Experiment gives CeAl3(PO4)2(OH)6 (florencite, natural mineral, mixed rare earths) a unit cell of a = 6.96 Å, c = 16.34 Å.
Experiments find that Pb10(PO4)6Cl2 (P63/m, apatite) has a unit cell of a = 9.993 Å.
Experiment gives Al3Ni (orthorhombic) a unit cell of a = 6.598 Å, b = 7.351 Å, c = 4.802 Å.
Experiments find that AgHgSI (high-temperature orthorhombic) has a unit cell of b = 8.475 Å.
Experiment gives VAl10 (cubic) a unit cell of a = 14.492 Å.
Experiment gives Al10Fe3Ni (hexagonal) a unit cell of c = 7.698 Å.
Experiment gives Fe (Im-3m, δ, bcc, high-temperature phase) a unit cell of a = 2.932 Å.
Experiment gives Gd2O2SO4 (powder, orthorhombic) a unit cell of a = 4.179 Å.
Experiments find that Li1.1PbTi2S5 (orthorhombic) has a unit cell of a = 22.92 Å, b = 5.92 Å, c = 35.81 Å.
Experiment gives TiCo2 (cubic) a unit cell of a = 6.704 Å.
Experiment gives FeTe2 (marcasite) a unit cell of a = 5.265 Å, b = 6.268 Å, c = 3.874 Å.
Experiments find that MnSi1.7 (tetragonal) has a unit cell of a = 5.49 Å, c = 112.42 Å.